By experiment, one obtains for Ca3Al6Si18O48(H2O)16 (epistilbite) a monoclinic angle β of 124.3 °.
By experiment, one obtains for SbOCl a monoclinic angle β of 103.6 °.
Measurements on Na0.77CoO1.96 (O'3) yield a monoclinic angle β of 111.28 °.
By experiment, one obtains for Cs3BPAs (monoclinic) a monoclinic angle β of 110.18 °.
By experiment, one obtains for NH4FeBP2O8(OH) (monoclinic) a monoclinic angle β of 102.07 °.
Measurements on Mg9Si4O16F2 (clinohumite, 298 K) yield a monoclinic angle β of 100.83 °.
By experiment, one obtains for F (α, mC8, solid F2, below -227.6 C) a monoclinic angle β of 102.17 °.
Measurements on Tl2Sn2S3 (monoclinic) yield a monoclinic angle β of 105.39 °.